As measured, KNbO3 (orthorhombic, r33) is found to have a Pockels coefficient of 64 pm/V.

ZnTe (F-43m, at 10600 nm, zincblende, r41, unclamped) was studied experimentally, and its Pockels coefficient equals 3.9 pm/V.

As measured, LiNbO3 (r22, clamped, 546-633 nm) is found to have a Pockels coefficient of 3.4 pm/V.

KNbO3 (at 633 nm, orthorhombic perovskite, r42, clamped, 295 K) was studied experimentally, and its Pockels coefficient equals 360 pm/V.